formula & method & magnetic order \\
\hline
Gd2NiGe3 (polycrystal, AlB2-derived hexagonal) & experiment & antiferromagnetic \\
Er2Tb1Al1.1Fe3.9O12 (Ia-3d, garnet) & experiment & ferrimagnetic \\
HoCu3Fe4O12 (perovskite) & experiment & ferrimagnetic \\
CrUS3 & experiment & antiferromagnetic \\
EuGa2 (low-temperature phase, metamagnetic behaviour in field) & experiment & antiferromagnetic \\
DyOCl (P4/nmm) & experiment & antiferromagnetic \\
La2NiMnO6 (ceramic, 5 K) & experiment & ferromagnetic \\
Mn3.8Au0.2N (film) & experiment & ferromagnetic \\
EuPdSn (Pnma, TiNiSi type) & experiment & antiferromagnetic \\
LiTbF4 (uniaxial) & experiment & ferromagnetic \\
TbMnO3 (Pnma, orthorhombic, Mn moments, incommensurately modulated along b) & experiment & antiferromagnetic \\
USb (Fm-3m, NaCl type, type AFM-I) & experiment & antiferromagnetic \\
ErMnO3 (P63cm, hexagonal) & experiment & antiferromagnetic \\
Ni0.5Pd0.5 (fcc, disordered alloy) & experiment & ferromagnetic \\
Eu (Im-3m, bcc) & experiment & antiferromagnetic \\
Ni55Fe20Al25 (martensite, annealed at 1100 C and quenched, 5 K) & experiment & ferromagnetic \\
NiO (rock-salt) & experiment & antiferromagnetic \\
ErRh4B4 (body-centred tetragonal) & experiment & antiferromagnetic \\
HoCo2B2C & experiment & ferromagnetic \\
La0.49Gd0.21Ca0.3MnO3 (Pnma, ceramic) & experiment & ferromagnetic \\
MnO (rock-salt (manganosite)) & experiment & antiferromagnetic \\
LaFe12B6 (1.5 K) & experiment & antiferromagnetic \\
LaMn0.5Sc0.5O3 & experiment & ferromagnetic \\
Fe7Se8 (hexagonal 3C) & experiment & ferrimagnetic \\